{"formula": "EuSe", "source": "lab-measured", "saturation moment per atom [μB]": 3.5}
{"formula": "Ni0.9805Si0.0195 (solid solution, from saturation magnetisation at 0 K, 0 K)", "source": "lab-measured", "saturation moment per atom [μB]": 0.54}
{"formula": "BiMnO3 (perovskite)", "source": "lab-measured", "saturation moment per atom [μB]": 0.64}
{"formula": "Tb3Fe5O12 (Ia-3d, garnet, saturation moment at 0 K, 0 K)", "source": "lab-measured", "saturation moment per atom [μB]": 0.91}
{"formula": "SmFe11Ti (I4/mmm, ThMn12 type, 4.2 K)", "source": "lab-measured", "saturation moment per atom [μB]": 1.5}
{"formula": "Ni0.9611W0.0389 (extrapolated to 0 K, 0 K)", "source": "lab-measured", "saturation moment per atom [μB]": 0.34}
{"formula": "Co2FeSi (Fm-3m, film, L2_1, 68 nm (100) film on MgO(100))", "source": "lab-measured", "saturation moment per atom [μB]": 1.2}
{"formula": "SmCo9Si2", "source": "lab-measured", "saturation moment per atom [μB]": 0.72}
{"formula": "EuO (extrapolated to 0 K, 0 K)", "source": "lab-measured", "saturation moment per atom [μB]": 3.4}
{"formula": "Na2NiCoF7 (weberite, 4.2 K)", "source": "lab-measured", "saturation moment per atom [μB]": 0.082}
{"formula": "Ba2Mn2Fe12O22 (Y-type hexagonal ferrite, 0 K)", "source": "lab-measured", "saturation moment per atom [μB]": 0.28}
{"formula": "Y2Fe14B (4.2 K)", "source": "lab-measured", "saturation moment per atom [μB]": 1.9}
{"formula": "Mn4N (Pm-3m, ferromagnetic component at 300 K, 300 K)", "source": "lab-measured", "saturation moment per atom [μB]": 0.16}
{"formula": "Ni0.35Zn0.65Fe1.748Al0.252O4 (Fd-3m, ceramic, spinel, from magnetisation near 5 kOe)", "source": "lab-measured", "saturation moment per atom [μB]": 0.23}
{"formula": "Co (fcc, extrapolated from high-temperature measurements on pure Co)", "source": "lab-measured", "saturation moment per atom [μB]": 1.8}
{"formula": "Li0.5Fe2.5O4 (spinel, 0 K)", "source": "lab-measured", "saturation moment per atom [μB]": 0.37}
{"formula": "Ru2FeSn (Heusler, in a field of 7 kOe, 77 K)", "source": "lab-measured", "saturation moment per atom [μB]": 0.82}
{"formula": "MgFe2O4 (spinel, heat treatment gamma)", "source": "lab-measured", "saturation moment per atom [μB]": 0.2}
{"formula": "Co (P63/mmc, hcp, net of 3d spin, 3d orbital and 4s parts)", "source": "lab-measured", "saturation moment per atom [μB]": 1.7}
{"formula": "HoCuAl (Fe2P type, printed per rare-earth atom)", "source": "lab-measured", "saturation moment per atom [μB]": 2.9}
{"formula": "MnP (saturation moment per Mn atom)", "source": "lab-measured", "saturation moment per atom [μB]": 0.65}
{"formula": "NpC (Fm-3m, NaCl type, extrapolated to 0 K)", "source": "lab-measured", "saturation moment per atom [μB]": 1.1}
{"formula": "Tb0.37Y2.63Fe5O12 (garnet, spontaneous, extrapolated to zero field, along [100], 1.5 to 10 K)", "source": "lab-measured", "saturation moment per atom [μB]": 0.12}
{"formula": "LiMnCrF6 (4.2 K)", "source": "lab-measured", "saturation moment per atom [μB]": 0.46}